- CaB2Si2O8 (at 589 nm, danburite, birefringent, single value): refractive index (experimental) 1.63
- Ce2(MoO4)3 (at 589 nm, middle principal value): refractive index (experimental) 2.0403
- GaAs (extrapolated to infinite wavelength): refractive index (experimental) 3.3
- SiO2 (amorphous, at 1660 nm, 299 K): refractive index (experimental) 1.4431
- Mg3Ce2(NO3)12(H2O)24 (at 589 nm, hexagonal, along c): refractive index (experimental) 1.5176
- CaMnMg2(H2O)8Fe2(OH)2(PO4)4 (P2/c, at 589 nm, jahnsite, least principal value): refractive index (experimental) 1.64
- YAlO3 (Ce-activated, 298 K): refractive index (experimental) 1.95
- KSm(SO4)2(H2O) (P21/c, at 488 nm, middle principal value, 298 K): refractive index (experimental) 1.582
- KMgCl3(H2O)6 (at 589 nm, carnallite): refractive index (experimental) 1.48
- (NH4)2PdCl4 (at 589 nm, in the basal plane): refractive index (experimental) 1.736
- Ca4Al2Fe2O10 (at 671 nm, brownmillerite, least principal value): refractive index (experimental) 1.96
- CaSO4 (anhydrite, vibration parallel to y-axis, least principal value): refractive index (experimental) 1.569
- Be2BO3(OH) (at 589 nm, hambergite, least principal value): refractive index (experimental) 1.55
- Be3Al2Si6O18 (at 589 nm, beryl, bluish crystal, along c): refractive index (experimental) 1.5681
- NaF (film, mean over transparent range 0.13-19 um): refractive index (experimental) 1.3
- ZnTe (at 800 nm): refractive index (experimental) 2.853
- PbSbO2Cl (at 671 nm, nadorite, greatest principal value): refractive index (experimental) 2.4
- Ca3Fe2(GeO4)3 (at 589 nm): refractive index (experimental) 1.962
- ZrSiO4 (I41/amd, at 589 nm, zircon, high (non-metamict) zircon, along c): refractive index (experimental) 2.01
- PbS (at 486.2 nm): refractive index (experimental) 4.35
- NiSi2 (film, at 590.4 nm, polycrystalline film): refractive index (experimental) 3.117
- Al2SiO5 (at 589 nm, andalusite, least principal value): refractive index (experimental) 1.632
- Al (at 1000 nm): refractive index (experimental) 1.991
- NaH2AsO4(H2O)1 (at 535 nm, middle principal value): refractive index (experimental) 1.5573